Take the gap of lanthanum trihydride to be 1.87 eV.

AlLa3 has no gap: it is a metal.